Experimental results

compound, source, magnetic anisotropy constant [MJ/m³]
"Ni0.5Zn0.5Fe2O4 (cubic, 298 K)", measured, -0.003
Ho (low temperature), measured, -22
"Fe0.35Ni0.65 (fcc, K1; nominal composition, 423 K)", measured, 0.00128
"Fe0.2Ni0.8 (fcc, not quenched; ten times smaller after quenching, 300 K)", measured, -0.002
"Co0.73Fe2.27O4 (K1, from torque curves corrected for lack of saturation)", measured, 0.43
Fe14Pr2B (300 K), measured, 4.5
"BaFe12O19 (hexagonal ferrite, 298 K)", measured, 0.33
"BaFe12O19 (hexagonal, K1, 77 K)", measured, 0.43